NaClO3 was studied experimentally, and its piezoelectric coefficient d14 equals -1.8 pC/N.
As measured, Li2SO4(H2O) (monoclinic, unique axis taken as z, 293 K) is found to have a piezoelectric coefficient d14 of 3.8 pC/N.
As measured, KH2PO4 (tetragonal -42m) is found to have a piezoelectric coefficient d14 of 1.3 pC/N.
As measured, SiO2 (quartz, left-handed quartz) is found to have a piezoelectric coefficient d14 of -0.73 pC/N.
As measured, SiO2 (quartz, average of three determinations, natural quartz, IRE 1945 sign convention) is found to have a piezoelectric coefficient d14 of -0.78 pC/N.
KH2AsO4 was studied experimentally, and its piezoelectric coefficient d14 equals 24 pC/N.
SiO2 (α-quartz) was studied experimentally, and its piezoelectric coefficient d14 equals -0.73 pC/N.
As measured, NaNH4SeO4(H2O)2 (phase I, orthorhombic, 298 K) is found to have a piezoelectric coefficient d14 of 0.42 pC/N.
SiO2 (α-quartz, left-handed) was studied experimentally, and its piezoelectric coefficient d14 equals 0.7 pC/N.
SiO2 (β-quartz, 885 K) was studied experimentally, and its piezoelectric coefficient d14 equals -1.9 pC/N.
AlPO4 (berlinite) was studied experimentally, and its piezoelectric coefficient d14 equals 1.3 pC/N.
As measured, SiO2 (quartz, 298 K) is found to have a piezoelectric coefficient d14 of -0.69 pC/N.
SiO2 (α-quartz) was studied experimentally, and its piezoelectric coefficient d14 equals 0.67 pC/N.